Measured properties

In the laboratory, YBa2Cu3O7 (film, Y-123, laser-deposited; oxygen content 7-x) shows a superconducting temperature of 91 K.
In the laboratory, YBa2Cu3O7 (orthorhombic, oxygen-annealed, oxygen deficiency close to zero) shows a superconducting temperature of 90 K.
According to lab measurements, BaPb0.7Bi0.3O3 (perovskite, approximate value) has a superconducting temperature of 13 K.
In the laboratory, NbO shows a superconducting temperature of 1.2 K.
According to lab measurements, SrTiO3 (Pm-3m, perovskite, Nb-doped) has a superconducting temperature of 0.7 K.
In the laboratory, Na0.28WO3 (tetragonal I) shows a superconducting temperature of 0.55 K.
According to lab measurements, Tl2Ba2CuO6 (Tl-2201, annealed in Ar at 400 C, nominal oxygen content) has a superconducting temperature of 75 K.
According to lab measurements, Ti0.61Zr0.18Nb0.21 (cast, deformed, annealed 0.5 h at 900 C, deformed again) has a superconducting temperature of 6.7 K.
According to lab measurements, (V0.86Zr0.14)3Si (Pm-3n, Cr3Si type) has a superconducting temperature of 8.8 K.
In the laboratory, NbTi (film, ion-beam sputtered, about 1 at.% O) shows a superconducting temperature of 9.7 K.
In the laboratory, Pb2Sr2Y0.5Ca0.5Cu3O8 (oxygen content 8+delta) shows a superconducting temperature of 68 K.
According to lab measurements, Nb0.7Zr0.3 has a superconducting temperature of 10.9 K.
According to lab measurements, W3O (Pm-3n, film, A15) has a superconducting temperature of 1.1 K.
In the laboratory, FeTe0.8S0.2 (onset, as-prepared, granular, unspecified excess Fe) shows a superconducting temperature of 9.1 K.
According to lab measurements, La80Ga20 (amorphous, melt-quenched metallic glass) has a superconducting temperature of 3.8 K.
According to lab measurements, Sr0.5Sm0.5FFeAs (1111) has a superconducting temperature of 56 K.
In the laboratory, La (one of two values given) shows a superconducting temperature of 4.9 K.
According to lab measurements, ScNi2B2C (I4/mmm, LuNi2B2C type) has a superconducting temperature of 15.5 K.
In the laboratory, Sn (I41/amd, A5) shows a superconducting temperature of 3.73 K.
According to lab measurements, Tl2Ba2Ca2Cu3O10 (Tl2223, onset) has a superconducting temperature of 120 K.
According to lab measurements, NbSe2 (approximate) has a superconducting temperature of 7 K.
In the laboratory, Y0.5Sm0.125Eu0.125Gd0.125Dy0.125Ba2Cu3O7 (polycrystal, oxygen content 7-δ, nominal composition) shows a superconducting temperature of 92 K.
According to lab measurements, La1.862Sr0.138CuO4 (transition width 4 K) has a superconducting temperature of 36 K.
In the laboratory, Nb3Te4 (P63/m, Nb3Te4 type) shows a superconducting temperature of 1.8 K.